Measured properties

## Mg2SiO4 (Pnma, forsterite, Voigt-Reuss-Hill average, 298 K)
Experimental results
transverse speed of sound: 5.02 km/s

## BaTiO3 (density 5.5 g/cm3)
Experimental results
transverse speed of sound: 3.03 km/s

## MgO(Al2O3)2.61 (Fd-3m, spinel, Hill average from single-crystal elastic constants, 298 K)
Experimental results
transverse speed of sound: 5.645 km/s

## Ge (along [100])
Experimental results
transverse speed of sound: 3.51 km/s

## CaO (298 K)
Experimental results
transverse speed of sound: 4.92 km/s

## ZnS (polarised along [1-10], along [110], 300 K)
Experimental results
transverse speed of sound: 2.09 km/s

## Mg (hexagonal, polarised along [010], along [100], 293 K)
Experimental results
transverse speed of sound: 3.09 km/s

## SiO2 (polycrystal, α-quartz)
Experimental results
transverse speed of sound: 4.11 km/s

## Al (along [100], 293 K)
Experimental results
transverse speed of sound: 3.26 km/s

## Pt
Experimental results
transverse speed of sound: 1.79 km/s

## SiO2 (quartz, fast shear wave, along a)
Experimental results
transverse speed of sound: 5.1 km/s

## NaBi(MoO4)2 (I41/a, scheelite type, quasi-shear mode, along [101])
Experimental results
transverse speed of sound: 2.45 km/s

## C (Fd-3m, diamond, along [111])
Experimental results
transverse speed of sound: 12.06 km/s

## CdS (300 K)
Experimental results
transverse speed of sound: 1.8 km/s

## MgO (isotropic average)
Experimental results
transverse speed of sound: 6.04 km/s

## CaF2 (along [100], 293 K)
Experimental results
transverse speed of sound: 3.3 km/s

## Ti2O3 (R-3c, α-Al2O3 type, Hill average of single-crystal constants, 300 K)
Experimental results
transverse speed of sound: 4.529 km/s

## Mg0.75Fe0.36Al1.90O4 (Fd-3m, spinel, displacement in (001) plane, along [001])
Experimental results
transverse speed of sound: 6.124 km/s